Laboratory data

CdCr2Se4 by measurement -> Curie temperature 129 K
PdFe0.007Mn0.05 (reentrant, spin glass below 4 K) by measurement -> Curie temperature 14 K
ErRh4B4 (uniform ferromagnetic order, reentrant transition) by measurement -> Curie temperature 0.9 K
Pd0.911Gd0.089 (approximate) by measurement -> Curie temperature 5 K
TbAl2 by measurement -> Curie temperature 111 K
Fe2O3 (maghemite) by measurement -> Curie temperature 918 K
La0.67Ba0.33Mn0.95Ti0.05O3 (film, 97 nm epitaxial film on SrTiO3, approximate) by measurement -> Curie temperature 234 K
CePd0.08Ni0.92 (magnetic transition, inhomogeneous Ce environments) by measurement -> Curie temperature 1.8 K
YbNiSn (canted ferromagnet) by measurement -> Curie temperature 5.5 K
Er by measurement -> Curie temperature 18 K
Fe3O4 (approximate) by measurement -> Curie temperature 860 K
Tm (ferromagnetic to antiferromagnetic transition) by measurement -> Curie temperature 32 K
EuO (Fm-3m, rocksalt) by measurement -> Curie temperature 69 K
Eu0.65Gd0.35Se (1e+21 carriers per cm³) by measurement -> Curie temperature 27 K
Fe0.72Pt0.28 (Pm-3m, ordered L1_2) by measurement -> Curie temperature 505 K
FePt (P4/mmm, L1_0) by measurement -> Curie temperature 750 K